Ge (high-purity Ge grown in H atmosphere, lower level, for divacancy-hydrogen complex) by measurement -> defect level above the valence band 80 meV